{"formula": "LaRu1.4Sn4.6 (cubic, approximate composition)", "source": "measured", "unit cell": "a = 9.772 Å"}
{"formula": "RbMnF4 (monoclinic, 298 K)", "source": "measured", "unit cell": "a = 7.814 Å"}
{"formula": "CsAl2BP6O20 (non-MDO 4O polytype)", "source": "measured", "unit cell": "a = 11.815 Å, b = 26.63 Å, c = 10.042 Å"}
{"formula": "PdCuBiS3 (malyshevite)", "source": "measured", "unit cell": "a = 7.541 Å, b = 6.482 Å, c = 11.522 Å"}
{"formula": "Ca5(PO4)3(OH) (hydroxylapatite, natural mineral, minor F)", "source": "measured", "unit cell": "a = 9.417 Å, c = 6.875 Å"}
{"formula": "(La0.18Sm0.20Dy0.18Er0.18Y0.26)2O3 (P-3m1, polycrystal, A-type trigonal, 2248 K)", "source": "measured", "unit cell": "a = 3.864 Å, c = 6.171 Å"}
{"formula": "La2SnS5 (orthorhombic)", "source": "measured", "unit cell": "a = 11.26 Å"}
{"formula": "Mn2.4Sn0.6O4 (I41/amd, hausmannite type, tetragonal, large F-centred cell)", "source": "measured", "unit cell": "a = 8.64 Å, c = 8.98 Å"}
{"formula": "Cu2Mg (Fd-3m, MgCu2 type)", "source": "measured", "unit cell": "a = 7.044 Å"}
{"formula": "FeWO4 (ferberite)", "source": "measured", "unit cell": "a = 4.71 Å, b = 5.7 Å, c = 4.93 Å"}
{"formula": "Ba0.94Dy0.06Ti0.94Sc0.06O3 (ceramic, pseudocubic)", "source": "measured", "unit cell": "a = 4.017 Å"}
{"formula": "Au3Cd0.1In0.9 (TiCu3 family, orthorhombic)", "source": "measured", "unit cell": "a = 5.85 Å"}